## SiO2 (quartz (point group 32))
Lab-measured results
density: 2.65 g/cm³

## Ca1.024Mg0.626Fe0.330Mn0.022(CO3)2 (ankerite, natural mineral sample)
Lab-measured results
density: 2.97 g/cm³

## Pb2MoO5
Lab-measured results
density: 7.1 g/cm³

## W2B5 (hexagonal (ε))
Lab-measured results
density: 13.1 g/cm³

## FePtCl6(H2O)6
Lab-measured results
density: 2.714 g/cm³

## TiB2 (theoretical (fully dense))
Lab-measured results
density: 4.5 g/cm³

## In5La4S13 (Pbam, Nd4In5S13 type, X-ray density)
Lab-measured results
density: 4.99 g/cm³

## As (specific gravity relative to water)
Lab-measured results
density: 5.67 g/cm³

## Co0.487Fe0.513 (50% Co by weight)
Lab-measured results
density: 8.3 g/cm³

## Fe2(MoO4)3(H2O)7 (ferrimolybdite)
Lab-measured results
density: 2.99 g/cm³

## Al7.9Si1.1N8.1O1.9 (27R, calculated from lattice parameters)
Lab-measured results
density: 3.336 g/cm³

## CuCl
Lab-measured results
density: 4.15 g/cm³

## Ni(NO3)2(H2O)6 (287 K)
Lab-measured results
density: 2.06 g/cm³

## Na2CO3(H2O)10 (natron)
Lab-measured results
density: 1.44 g/cm³

## MgI2
Lab-measured results
density: 4.4 g/cm³

## Na2CaPO4F (nacaphite, X-ray density from cell)
Lab-measured results
density: 2.88 g/cm³

## Ca3Al2(SiO4)3 (Ia-3d, grossular (garnet), calculated from unit cell, given as specific gravity)
Lab-measured results
density: 3.594 g/cm³

## Ag2HgI4 (β, cubic)
Lab-measured results
density: 5.9 g/cm³

## La (P63/mmc, hcp (A3), 293 K)
Lab-measured results
density: 6.194 g/cm³

## SrCdGeS4 (orthorhombic, X-ray density)
Lab-measured results
density: 3.908 g/cm³

## SrSiF6(H2O)2 (monoclinic, 290.65 K)
Lab-measured results
density: 2.99 g/cm³

## Lu3Fe5O12 (Ia-3d, garnet)
Lab-measured results
density: 7.128 g/cm³

## Al2CO (wurtzite type, X-ray density)
Lab-measured results
density: 3.09 g/cm³

## CuSO4(H2O)5 (P-1, chalcanthite)
Lab-measured results
density: 2.282 g/cm³